Laboratory data

| formula | density [g/cm³], measured |
|---|---|
| CaAl2Si2O8 (anorthite) | 2.73 |
| FeI2 (hexagonal, 298 K) | 5.3 |